[experimental] BaSO4 (at 589 nm, baryte, greatest principal value): refractive index = 1.647
[experimental] Ca0.45Fe1.55Si2O6 (at 589 nm, clinopyroxene, least principal value): refractive index = 1.751
[experimental] Ta2O5 (film, at 600 nm): refractive index = 2.13
[experimental] KH2PO4 (at 400 nm, along c): refractive index = 1.48
[experimental] Sm4(SiO4)3 (at 589 nm, middle principal value): refractive index = 1.86
[experimental] Ca(UO2)2Si6O15(H2O)5 (P2/c, at 589 nm, haiweeite, Bad Gastein specimen, greatest principal value): refractive index = 1.582
[experimental] SiO2 (at 589 nm, γ-tridymite (low-temperature, orthorhombic), least principal value): refractive index = 1.469
[experimental] Mg2B6O11(H2O)15 (at 589 nm, inderite, middle principal value): refractive index = 1.491
[experimental] (NH4)3H(SO4)2 (at 589 nm, least principal value): refractive index = 1.496
[experimental] TiO2 (P42/mnm, rutile, visible light): refractive index = 2.75
[experimental] CaF2 (at 400 nm, 298 K): refractive index = 1.441
[experimental] MgF2 (film, visible region): refractive index = 1.4
[experimental] ZnFe4(SO4)6(OH)2(H2O)20 (P-1, at 589 nm, zincocopiapite, least principal value): refractive index = 1.534
[experimental] H0.5Al0.5(UO2)2(AsO4)2(H2O)20 (at 589 nm, arsenuranospathite I, least principal value): refractive index = 1.522
[experimental] VO2 (film, at 1000 nm, semiconducting state, 298 K): refractive index = 2.56
[experimental] InF3(H2O)3 (at 589 nm, least principal value): refractive index = 1.425
[experimental] EuCl3(H2O)6 (at 589 nm, least principal value): refractive index = 1.57
[experimental] Ge (at 91165 nm): refractive index = 4.0063
[experimental] Na6OSiO4 (at 589 nm, least principal value): refractive index = 1.524
[experimental] PbWO4 (I41/a, at 420 nm, scheelite, higher of two principal indices): refractive index = 2.36
[experimental] Ca2Zn0.5Mg0.5(AsO4)2(H2O)2 (at 589 nm, gaitite, middle principal value): refractive index = 1.707
[experimental] LiIO3 (at 750 nm, hexagonal, along c): refractive index = 1.7268
[experimental] Al2O3 (R-3c, at 589.3 nm, corundum, ruby (Cr-doped)): refractive index = 1.77
[experimental] HgS (at 671 nm, artificial vermilion, along c): refractive index = 3.14
[experimental] CaCO3 (R-3c, calcite, least principal value): refractive index = 1.48
[experimental] Y3Al5O12 (Ia-3d, garnet, 298 K): refractive index = 1.82
[experimental] LiAlSiO4(H2O)2 (at 589 nm, greatest principal value): refractive index = 1.535
[experimental] SiO2 (at 627.82 nm, α-quartz, in the basal plane, 291 K): refractive index = 1.5428
[experimental] (NH4)3RhCl6(H2O) (at 589 nm, orthorhombic, greatest principal value): refractive index = 1.756
[experimental] MgO (at 671 nm, periclase, synthetic): refractive index = 1.7307
[experimental] Al2O3 (film, at 600 nm): refractive index = 1.59
[experimental] Si (amorphous): refractive index = 4.23